Experiment gives Bi2Te3 (1.1e+19 carriers per cm³, tetradymite-type, p-type, in the basal plane, 300 K) a Seebeck coefficient of 245 μV/K.
Experiments find that Al (273 K) has a Seebeck coefficient of -1.85 μV/K.
Experiments find that Ag (older Pb reference scale, 700 K) has a Seebeck coefficient of 4.72 μV/K.
Experiments find that NdB6 (polycrystal, hot-pressed, values corrected to or at zero porosity, 298 K) has a Seebeck coefficient of 0.4 μV/K.
Experiments find that V (older Pb reference scale, 80 K) has a Seebeck coefficient of 2.91 μV/K.
Experiments find that AgInO2 (film, 3.3e+20 carriers per cm³, delafossite, Sn-doped, degenerate n-type, 298 K) has a Seebeck coefficient of -51 μV/K.
Experiment gives Ge0.3Si0.7 (p-type, 1.8e20 cm-3 B, 1173 K) a Seebeck coefficient of 275 μV/K.
Experiment gives Sb2Te3 (film, 4e+20 carriers per cm³, p-type, sputtered, annealed at 200 C) a Seebeck coefficient of 104.2 μV/K.
Experiment gives MnBi (low-temperature phase (LTP), approximate, ±20%, in the basal plane, 298 K) a Seebeck coefficient of -20 μV/K.
Experiment gives VO2 (high-temperature metallic, 373 K) a Seebeck coefficient of -21 μV/K.
Experiment gives CuS2 (Pa-3, pyrite type) a Seebeck coefficient of 3 μV/K.
Experiment gives TiC0.5 (298 K) a Seebeck coefficient of 1 μV/K.
Experiments find that Cr2B5 has a Seebeck coefficient of -1.6 μV/K.
Experiment gives ZnCr2Se4 (Fd-3m, 3.3e+15 carriers per cm³, spinel, doped with 0.4 at% In, not annealed, 298 K) a Seebeck coefficient of 600 μV/K.
Experiment gives PbSe (Fm-3m, polycrystal, rock salt, n-type, 2% Al-doped, 2.7-2.9e19 electrons per cm3) a Seebeck coefficient of -106 μV/K.
Experiment gives Ge0.88Mn0.12Te (polycrystal, 4.5e+21 carriers per cm³, rhombohedral, p-type, 298 K) a Seebeck coefficient of 42.1 μV/K.
Experiment gives La2C3 (I-43d, polycrystal, Pu2C3 type, 293 K) a Seebeck coefficient of -1.9 μV/K.
Experiments find that Ta (273 K) has a Seebeck coefficient of -2.2 μV/K.
Experiments find that Ba7.93Ga17.13Si28.72 (1.1e+21 carriers per cm³, type I clathrate, n-type, 298 K) has a Seebeck coefficient of -50 μV/K.
Experiments find that Pt (absolute, 300 K) has a Seebeck coefficient of -5.05 μV/K.
Experiments find that Hf (1000 K) has a Seebeck coefficient of -0.5 μV/K.
Experiment gives In0.14Ga0.86N (film, 5e+18 carriers per cm³, n-type, in the basal plane, 300 K) a Seebeck coefficient of -215 μV/K.
Experiment gives Nb3Al (ceramic, sintered) a Seebeck coefficient of -22.84 μV/K.
Experiments find that CoAs3 (polycrystal, 5.7e+17 carriers per cm³, skutterudite, p-type, hot-pressed, 99.6% dense, 298 K) has a Seebeck coefficient of 26 μV/K.
Experiments find that CdSb (polycrystal, 2.1e+16 carriers per cm³, p-type, undoped, carrier density at 90 K, 298 K) has a Seebeck coefficient of 395 μV/K.
Experiments find that Si0.63Ge0.37 (polycrystal, 1.8e+20 carriers per cm³, n-type, P-doped, pressure-sintered and recrystallized, 99.5% dense, printed as magnitude) has a Seebeck coefficient of -113 μV/K.
Experiments find that Sn (along c, 273 K) has a Seebeck coefficient of -0.75 μV/K.
Experiment gives Cs a Seebeck coefficient of -0.5 μV/K.
Experiment gives Rh (473 K) a Seebeck coefficient of 0.8 μV/K.
Experiments find that VO2 (film, high-temperature, metallic phase, above transition, 353 K) has a Seebeck coefficient of -23 μV/K.
Experiments find that Ti (300 K) has a Seebeck coefficient of 9.1 μV/K.
Experiment gives GaSb (3e+19 carriers per cm³, p-type, 300 K) a Seebeck coefficient of 173 μV/K.